{"formula": "CuPb(SO4)(OH)2 (linarite)", "source": "lab-measured", "unit cell": "c = 4.69 Å"}
{"formula": "LuAlB4 (powder, YCrB4 type)", "source": "lab-measured", "unit cell": "a = 5.906 Å, b = 11.44 Å, c = 3.48 Å"}
{"formula": "NbS2 (high-temperature (hP6))", "source": "lab-measured", "unit cell": "a = 3.31 Å, c = 11.89 Å"}
{"formula": "Y3Al5O12 (cubic garnet)", "source": "lab-measured", "unit cell": "a = 12.01 Å"}
{"formula": "Ca(IO3)2 (lautarite)", "source": "lab-measured", "unit cell": "a = 7.19 Å, b = 11.4 Å, c = 7.33 Å"}
{"formula": "CsSO3F (I41/a, H0_4 type)", "source": "lab-measured", "unit cell": "a = 5.62 Å, c = 14.16 Å"}
{"formula": "Li2SrNb2O7 (Ruddlesden-Popper type)", "source": "lab-measured", "unit cell": "a = 5.594 Å, b = 5.601 Å, c = 18.011 Å"}
{"formula": "Tl0.75Bi0.25Sr2CuO5 (P4/mmm, ceramic, tetragonal, quenched from 850 C, oxygen content 5±δ)", "source": "lab-measured", "unit cell": "a = 3.732 Å, c = 9.037 Å"}